GaAs (undoped, low field) was studied experimentally, and its electron mobility equals 8500 cm²/(V s).
As measured, GaAs (4.1e+15 carriers per cm³, n-type, oxygen-doped, 300 K) is found to have an electron mobility of 5460 cm²/(V s).
As measured, SiC (P63mc, 6H) is found to have an electron mobility of 500 cm²/(V s).
As measured, SiC (P63mc, 4H) is found to have an electron mobility of 947 cm²/(V s).
GaAs (F-43m, zincblende, typical moderately doped material, 300 K) was studied experimentally, and its electron mobility equals 8500 cm²/(V s).
As measured, HgSe (approximate, 300 K) is found to have an electron mobility of 20000 cm²/(V s).
InSb (ZnS type) was studied experimentally, and its electron mobility equals 100000 cm²/(V s).
As measured, PbSe (approximate, 90 K) is found to have an electron mobility of 12000 cm²/(V s).
Hg3In2Te6 (F-43m, 2.8e+13 carriers per cm³, defect zincblende, n-type, Hall, 298 K) was studied experimentally, and its electron mobility equals 460 cm²/(V s).
As measured, Mg2Ge is found to have an electron mobility of 500 cm²/(V s).
As measured, InP (film, 2e+14 carriers per cm³, n-type, undoped epitaxial layer, highest value, Hall, 77 K) is found to have an electron mobility of 147000 cm²/(V s).
As measured, ZnO (film, n-type, net doping 3e18 cm-3, 50 nm homoepitaxial film directly on conductive ZnO substrate, Hall) is found to have an electron mobility of 150 cm²/(V s).
As measured, Cd3P2 (P42/nmc, tetragonal) is found to have an electron mobility of 3000 cm²/(V s).
GaAs (undoped bulk, 298 K) was studied experimentally, and its electron mobility equals 8500 cm²/(V s).
Ge0.07GaN (P63mc, film, 1.3e+18 carriers per cm³, wurtzite, n-type, sputtered at 400 C, N-deficient, Hall) was studied experimentally, and its electron mobility equals 7 cm²/(V s).
As measured, GaSb (approximate value, 300 K) is found to have an electron mobility of 4000 cm²/(V s).
InAs (F-43m, zinc blende, 77 K) was studied experimentally, and its electron mobility equals 100000 cm²/(V s).
SiC (P63mc, 6H, 298 K) was studied experimentally, and its electron mobility equals 360 cm²/(V s).
As measured, C24K (average carrier mobility, donor graphite intercalation compound, in the basal plane, 268 K) is found to have an electron mobility of 460 cm²/(V s).
C (Fd-3m, diamond, approximate, 300 K) was studied experimentally, and its electron mobility equals 2000 cm²/(V s).
InP (film, n-type, 5e15 to 1e16 per cm3, single-crystal epitaxial film 50-150 um thick, 300 K) was studied experimentally, and its electron mobility equals 3000 cm²/(V s).
As measured, InP (8.2e+14 carriers per cm³, n-type, Fe-doped, partly compensated, LEC-grown, Hall, 77 K) is found to have an electron mobility of 16889 cm²/(V s).
GaN (n-type, donor density 1e16 cm-3) was studied experimentally, and its electron mobility equals 900 cm²/(V s).
Ga2O3 (C2/m, film, 2.9e+16 carriers per cm³, β, unintentionally doped, homoepitaxial (010) MOCVD, Hall, 300 K) was studied experimentally, and its electron mobility equals 150 cm²/(V s).
As measured, PbTe (n-type, Sb-doped, about 4E19 cm-3 electrons, Hall, 298 K) is found to have an electron mobility of 364 cm²/(V s).
As measured, GaAs (film, 6.6e+13 carriers per cm³, n-type epitaxial layer, 20.8 um thick, compensated, 300 K) is found to have an electron mobility of 7800 cm²/(V s).
As measured, GaN (film, 1e+18 carriers per cm³, n-type, HVPE film on sapphire, Hall, 300 K) is found to have an electron mobility of 369 cm²/(V s).
As measured, ZnS (4.8e+16 carriers per cm³, cubic, n-type, iodine-transport grown, annealed in molten Zn at 1223 K) is found to have an electron mobility of 107 cm²/(V s).
As measured, HoB4 (ceramic, 1.2e+22 carriers per cm³, single-band analysis, corrected for porosity, Hall, 293 K) is found to have an electron mobility of 17.3 cm²/(V s).
C (film, diamond, homoepitaxial CVD, n-type, 3e18 cm-3 phosphorus, Hall, 298 K) was studied experimentally, and its electron mobility equals 240 cm²/(V s).
As measured, CdTe (undoped, 300 K) is found to have an electron mobility of 1100 cm²/(V s).
As measured, TlBiTe2 (R-3m, 5e+19 carriers per cm³, rhombohedral, degenerate, Hall, 300 K) is found to have an electron mobility of 64 cm²/(V s).